{"formula": "Ni (polycrystal, fcc)", "source": "measured", "longitudinal speed of sound [km/s]": 5.821}
{"formula": "Mg (298 K)", "source": "measured", "longitudinal speed of sound [km/s]": 5.7}
{"formula": "Ca5(PO4)3F (fluorapatite, isotropic polycrystal average)", "source": "measured", "longitudinal speed of sound [km/s]": 6.8}
{"formula": "Pb", "source": "measured", "longitudinal speed of sound [km/s]": 2.25}
{"formula": "LiF (298 K)", "source": "measured", "longitudinal speed of sound [km/s]": 7.2}
{"formula": "CdGeO3 (polycrystal, garnet, sample density 6.50 g/cm3)", "source": "measured", "longitudinal speed of sound [km/s]": 5.77}
{"formula": "SiO2 (quartz, X cut, along a)", "source": "measured", "longitudinal speed of sound [km/s]": 5.7}
{"formula": "SiO2 (polycrystal, coesite, bulk density 2.92 g/cm3)", "source": "measured", "longitudinal speed of sound [km/s]": 7.53}
{"formula": "CsCl (along [100], 293 K)", "source": "measured", "longitudinal speed of sound [km/s]": 3.02}
{"formula": "ThO2 (Fm-3m, polycrystal, fluorite)", "source": "measured", "longitudinal speed of sound [km/s]": 5.68}
{"formula": "Si (along [111])", "source": "measured", "longitudinal speed of sound [km/s]": 9.4}
{"formula": "TlCdF3 (Pm-3m, perovskite (cubic), Hill average from single-crystal constants, 298 K)", "source": "measured", "longitudinal speed of sound [km/s]": 3.536}